In the laboratory, GaAs ((100) face, n-type, electrochemically deposited metal, with Ru) shows a Schottky barrier for electrons of 1.09 eV.

According to lab measurements, GaAs ((100) face, n-type, 3 A Te interlayer, with Al) has a Schottky barrier for electrons of 0.51 eV.

In the laboratory, Si (lightly doped n-type, with C) shows a Schottky barrier for electrons of 0.55 eV.

In the laboratory, CdS (film, evaporated film, blocking contact, with Te) shows a Schottky barrier for electrons of 1.1 eV.

In the laboratory, GaP (n-type; average where reported values spread, with Cr, 300 K) shows a Schottky barrier for electrons of 1.18 eV.

In the laboratory, Al0.48In0.52As (n-type, with Al) shows a Schottky barrier for electrons of 0.8 eV.

In the laboratory, ZnO ((0001) face, Zn-polar, ideality factor 1.17, with Au) shows a Schottky barrier for electrons of 0.71 eV.

In the laboratory, Ge (n-type, with Ag) shows a Schottky barrier for electrons of 0.56 eV.

According to lab measurements, Si (n-type, chemically treated surface, with Au) has a Schottky barrier for electrons of 0.79 eV.

In the laboratory, Si (n-type Si, with Pt) shows a Schottky barrier for electrons of 0.9 eV.

According to lab measurements, GaAs (n-type FET channel, I-V fit with barrier replaced by V_B/n, ideality factor 2.0, tunnelling present, with Al, 81 K) has a Schottky barrier for electrons of 0.81 eV.

In the laboratory, GaAs (with Cu) shows a Schottky barrier for electrons of 0.8 eV.

According to lab measurements, SiC (P63mc, (0001) face, 4H, n-type, Si face, with Ni, 300 K) has a Schottky barrier for electrons of 1.75 eV.

According to lab measurements, GaN (n-type, polycrystalline silicide contact, with PtSi) has a Schottky barrier for electrons of 0.87 eV.

In the laboratory, ZnO (film, typical value, reactively sputtered (oxidised) metal contact, with Ag) shows a Schottky barrier for electrons of 0.95 eV.

In the laboratory, GaP (n-type, highest reported value, with Cu, 300 K) shows a Schottky barrier for electrons of 1.2 eV.

According to lab measurements, InP ((110) face, UHV-cleaved, without H2S exposure, with Au) has a Schottky barrier for electrons of 0.5 eV.

According to lab measurements, GaAs (2e+17 carriers per cm³, n-type, cleaned in open air, interfacial native oxide, with Ni) has a Schottky barrier for electrons of 0.68 eV.

According to lab measurements, Si ((111) face, n-type, with Mg) has a Schottky barrier for electrons of 0.52 eV.

In the laboratory, Si ((111) face, n-type, polycrystalline contact, with V) shows a Schottky barrier for electrons of 0.61 eV.

According to lab measurements, Ge (n-type, highest reported value, with Al, 300 K) has a Schottky barrier for electrons of 0.48 eV.

In the laboratory, Si0.715Ge0.27C0.015 (film, 1e+17 carriers per cm³, n-type, furnace-annealed contact, with Pt(Si0.715Ge0.27C0.015)) shows a Schottky barrier for electrons of 0.67 eV.

In the laboratory, InP (n-type, vacuum-cleaved surface, with Au, 300 K) shows a Schottky barrier for electrons of 0.52 eV.

In the laboratory, Al0.48In0.52As (film, with Al) shows a Schottky barrier for electrons of 0.8 eV.

In the laboratory, ZnO (n-type, with In, 300 K) shows a Schottky barrier for electrons of 0.3 eV.

According to lab measurements, Si (1e+16 carriers per cm³, n-type, no sputter cleaning before Nb deposition, with Nb) has a Schottky barrier for electrons of 0.58 eV.

According to lab measurements, GaN (n-type, with Pd) has a Schottky barrier for electrons of 1.11 eV.

According to lab measurements, GaAs (n-type, with Ag) has a Schottky barrier for electrons of 0.89 eV.

In the laboratory, GaN (film, n-type, MOVPE epilayer, with Ni) shows a Schottky barrier for electrons of 0.95 eV.

In the laboratory, InP (n-type, ideality factor 1.94, with Au) shows a Schottky barrier for electrons of 0.74 eV.

According to lab measurements, Si ((111) face, zero-bias barrier, vacuum-cleaved surface, with Pb) has a Schottky barrier for electrons of 0.61 eV.

According to lab measurements, GaAs (film, 1e+16 carriers per cm³, MOCVD-grown GaAs, metal deposited in UHV, with Ru) has a Schottky barrier for electrons of 0.86 eV.